| compound | monoclinic angle β [°], experimental |
|---|---|
| Mg5(CO3)4(OH)2(H2O)4 (hydromagnesite) | 114 |
| HfNa5As3 (Na5SiP3 type) | 89.63 |
| Na3AlF6 (cryolite) | 90.28 |
| Dy2(OH)4SO4(H2O)2 (powder) | 90.034 |
| Ga2PbSiSe6 (monoclinic) | 116.25 |
| Sb3Te4GaCl4 (monoclinic) | 111.8 |
| SrMgP2O7 (form I, alpha-Ca2P2O7 type) | 90.6 |
| Ag2Pd3Se4 (chrisstanleyite, monoclinic) | 115 |